Reported measurements

formula	density (lab-measured) [g/cm³]
Na2LiAlH6	1.405